Laboratory data

Task: give the experimental result for Pt0.899Ir0.101 (film, electrodeposited, 10 g load).
Answer: Vickers hardness 166 kgf/mm²

Q: What Vickers hardness has been measured for Ni (fcc, annealed)?
A: 64 kgf/mm².